Values from experiment

composition, source, shear modulus [GPa]
Zn, measured, 34.5
Al2O3, measured, 163.4
Co (hcp), measured, 75
"PbMoO4 (I41/a, wulfenite, isotropic average, 298 K)", measured, 25
"Ni (quasi-isotropic, 298 K)", measured, 81.03
"Cu0.805Zn0.195 (α (fcc), 80-20 brass by weight, annealed, 293 K)", measured, 44
"Te (A8, approximate)", measured, 16.67
"Mg (polycrystal, random orientation)", measured, 17.65
"SrF2 (polycrystal, cubic, polycrystal average from single-crystal data, 293 K)", measured, 35
"Cu (Voigt-Reuss-Hill average, 298 K)", measured, 49.4
"NiCo (Fm-3m, fcc)", measured, 69.6
Ti (high purity), measured, 40
Al (rounded engineering value), measured, 27
"Al2O3 (R-3c, α-alumina structure, dislocation shear modulus from single-crystal stiffnesses, not isotropic average, 300 K)", measured, 155
"Mg2Al14O23 (Fd-3m, spinel, Hill average from single-crystal constants, 298 K)", measured, 116.42
"Pd (Fm-3m, fcc)", measured, 46.1